Laboratory data

Q: What linear thermal expansion coefficient has been measured for AlN (in the basal plane, 300 K)?
A: 3 10⁻⁶/K.

Q: What linear thermal expansion coefficient has been measured for LaMgAl11O19 (P63/mmc, hexagonal, along c)?
A: 12 10⁻⁶/K.

Q: What linear thermal expansion coefficient has been measured for Al (polycrystal, commercial EC grade wire, about 99.6% Al)?
A: 23 10⁻⁶/K.

Q: What linear thermal expansion coefficient has been measured for Mg2Si2O6 (protoenstatite, mean above 1080 °C, along c)?
A: 8.8 10⁻⁶/K.

Q: What linear thermal expansion coefficient has been measured for Cr3C2 (273 to 1073 K)?
A: 10 10⁻⁶/K.

Q: What linear thermal expansion coefficient has been measured for Fe (298 to 673 K)?
A: 14 10⁻⁶/K.

Q: What linear thermal expansion coefficient has been measured for Pu (β, along b, 366 to 463 K)?
A: 14 10⁻⁶/K.

Q: What linear thermal expansion coefficient has been measured for Ti (commercially pure, 298 K)?
A: 8.6 10⁻⁶/K.

Q: What linear thermal expansion coefficient has been measured for CeO2?
A: 12 10⁻⁶/K.

Q: What linear thermal expansion coefficient has been measured for CrO2 (along c)?
A: -15 10⁻⁶/K.

Task: give the experimental result for Lu3Al5O12 (ceramic).
Answer: linear thermal expansion coefficient 8.8 10⁻⁶/K

Task: give the experimental result for LiNbO3 (along a, 297 to 1073 K).
Answer: linear thermal expansion coefficient 17 10⁻⁶/K

Task: give the experimental result for Zr (P63/mmc, α, hcp (A3), Hf content below 0.01%, in the basal plane, 293 K).
Answer: linear thermal expansion coefficient 5.6 10⁻⁶/K

Task: give the experimental result for GaP (400 K).
Answer: linear thermal expansion coefficient 5 10⁻⁶/K

Task: give the experimental result for MgFeTaO5 (along c).
Answer: linear thermal expansion coefficient 14 10⁻⁶/K

Task: give the experimental result for Nb (Im-3m, bcc, 291 to 1273 K).
Answer: linear thermal expansion coefficient 7 10⁻⁶/K

Q: What linear thermal expansion coefficient has been measured for Na8Si46 (Pm-3n, type I clathrate, 298 K)?
A: 20 10⁻⁶/K.

Q: What linear thermal expansion coefficient has been measured for C (graphite, in the basal plane, 298 K)?
A: -0.5 10⁻⁶/K.

Task: give the experimental result for Al6Si2O13 (mullite, approximate).
Answer: linear thermal expansion coefficient 5.6 10⁻⁶/K

Q: What linear thermal expansion coefficient has been measured for NH4H2AsO4 (tetragonal, paraelectric, along c, 223 to 323 K)?
A: 5.8 10⁻⁶/K.

Task: give the experimental result for Al2O3 (polycrystal, 273 to 700 K).
Answer: linear thermal expansion coefficient 7.2 10⁻⁶/K

Task: give the experimental result for Pd.
Answer: linear thermal expansion coefficient 11 10⁻⁶/K

Task: give the experimental result for Cu (polycrystal, commercially pure C1100, 293 to 373 K).
Answer: linear thermal expansion coefficient 17 10⁻⁶/K

Task: give the experimental result for AlAg2 (polycrystal, polycrystalline average derived from measured a- and c-axis expansion, 700 K).
Answer: linear thermal expansion coefficient 15 10⁻⁶/K